Measurements on TiRh (Pm-3m, CsCl type, 1273 K) yield a unit cell of a = 3.126 Å.

By experiment, one obtains for Ti4C2S2 (Ti4C2S2 type, hexagonal, 298 K) a unit cell of a = 3.209 Å, c = 11.21 Å.

By experiment, one obtains for MgO (cubic) a unit cell of a = 4.203 Å.

Measurements on Li11Si2PS12 (tetragonal) yield a unit cell of a = 8.691 Å, c = 12.57 Å.

Measurements on AgAsZn (F-43m, MgAgAs type) yield a unit cell of a = 5.912 Å.

By experiment, one obtains for Tl (Im-3m, β, bcc, 506 K) a unit cell of a = 3.882 Å.

By experiment, one obtains for Ag2CdGeS4 (orthorhombic, Pmn2_1) a unit cell of a = 8.034 Å.

By experiment, one obtains for Re (P63/mmc, hcp, 298 K) a unit cell of a = 2.76 Å, c = 4.46 Å.

By experiment, one obtains for Fe6(PO4)(OH)11(H2O) (gladiusite) a unit cell of a = 16.95 Å, b = 11.65 Å, c = 6.266 Å.

By experiment, one obtains for Ba(Mn0.33Ta0.67)O3 (hexagonal ordered Ba(Sr0.33Ta0.67)O3 type) a unit cell of a = 5.819 Å, c = 7.127 Å.

By experiment, one obtains for Rb2In4O7 (P-31m) a unit cell of a = 5.62 Å, c = 7.35 Å.

By experiment, one obtains for EuBaSrCu3O6.9 (tetragonal, oxygen content approximate) a unit cell of c = 11.59 Å.